{"formula": "NiSb2 (marcasite, 298 K)", "source": "experimental", "unit cell": "b = 6.319 Å"}
{"formula": "Cu2CdSnSe4 (tetragonal)", "source": "experimental", "unit cell": "c = 11.39 Å"}
{"formula": "YC2 (I4/mmm, CaC2 type)", "source": "experimental", "unit cell": "a = 3.661 Å, c = 6.173 Å"}
{"formula": "Mn15Si26 (I-42d, 298 K)", "source": "experimental", "unit cell": "a = 5.525 Å"}
{"formula": "Pr2Co12Si2B", "source": "experimental", "unit cell": "a = 8.618 Å, c = 11.744 Å"}
{"formula": "Ni2Si (P63/mmc, NiAs type, high-temperature phase, above 1214 C)", "source": "experimental", "unit cell": "a = 3.797 Å, c = 4.898 Å"}
{"formula": "Ca2(NH4)2P6O18(H2O)6", "source": "experimental", "unit cell": "a = 12.821 Å, b = 12.537 Å, c = 7.029 Å"}
{"formula": "Na1.50Ca8.25Al6O18 (monoclinic (M), unique axis c, gamma 90.1 deg)", "source": "experimental", "unit cell": "a = 10.877 Å, b = 10.854 Å, c = 15.135 Å"}
{"formula": "YbNiB4 (YCrB4 type, 298 K)", "source": "experimental", "unit cell": "a = 5.888 Å"}
{"formula": "KHgSbS3 (monoclinic)", "source": "experimental", "unit cell": "a = 17.084 Å, b = 8.647 Å, c = 8.951 Å"}
{"formula": "CoAsS (cobaltite, pseudocubic, a, b and c approximately equal)", "source": "experimental", "unit cell": "a = 5.58 Å, b = 5.58 Å, c = 5.58 Å"}
{"formula": "Si (experimental reference value)", "source": "experimental", "unit cell": "a = 5.43 Å"}
{"formula": "PuCo2 (Fd-3m, MgCu2 type)", "source": "experimental", "unit cell": "a = 7.061 Å"}
{"formula": "UAl2Cu (I4/mmm, TiAl3 type)", "source": "experimental", "unit cell": "a = 3.857 Å, c = 8.736 Å"}
{"formula": "RbCl", "source": "experimental", "unit cell": "a = 6.58 Å"}
{"formula": "NaLaSiO4 (nepheline type)", "source": "experimental", "unit cell": "a = 11.01 Å, c = 8.96 Å"}
{"formula": "PrSrCrO4 (I4/mmm, K2NiF4 type)", "source": "experimental", "unit cell": "a = 3.836 Å, c = 12.377 Å"}
{"formula": "ZnS (F-43m, sphalerite, 298 K)", "source": "experimental", "unit cell": "a = 5.409 Å"}
{"formula": "BaTiS3 (BaNiO3 type, hexagonal axes, may be orthorhombic)", "source": "experimental", "unit cell": "a = 6.73 Å, c = 5.829 Å"}
{"formula": "Na3Hg (P63/mmc, α, Na3As type)", "source": "experimental", "unit cell": "a = 5.438 Å, c = 9.808 Å"}
{"formula": "Cu3VS4 (P-43m, H2_4 type)", "source": "experimental", "unit cell": "a = 5.38 Å"}
{"formula": "BaB2O4 (β)", "source": "experimental", "unit cell": "a = 12.532 Å, c = 12.717 Å"}
{"formula": "PbSe (cubic)", "source": "experimental", "unit cell": "a = 6.122 Å"}
{"formula": "CsAsSe3(H2O)0.5", "source": "experimental", "unit cell": "a = 24.239 Å, b = 5.909 Å, c = 11.756 Å"}
{"formula": "Ag8SbTe2S3 (benleonardite)", "source": "experimental", "unit cell": "a = 6.603 Å, c = 12.726 Å"}
{"formula": "TiO2 (brookite)", "source": "experimental", "unit cell": "a = 5.436 Å, b = 9.166 Å, c = 5.135 Å"}
{"formula": "NaNbO3 (powder, orthorhombic, Pmc21, 298 K)", "source": "experimental", "unit cell": "a = 7.763 Å, b = 5.514 Å, c = 5.566 Å"}
{"formula": "Fe0.910O (wüstite)", "source": "experimental", "unit cell": "a = 4.282 Å"}
{"formula": "Sr2MnGaO5.41 (powder, orthorhombic Bmmm)", "source": "experimental", "unit cell": "a = 5.363 Å, b = 8.019 Å, c = 5.407 Å"}
{"formula": "InSe (R3m, rhombohedral)", "source": "experimental", "unit cell": "a = 4.005 Å, c = 24.96 Å"}
{"formula": "FeHo4S7 (Y5S7 type)", "source": "experimental", "unit cell": "a = 12.57 Å, b = 3.778 Å, c = 11.341 Å"}
{"formula": "LaCrO3 (orthorhombic)", "source": "experimental", "unit cell": "c = 7.755 Å"}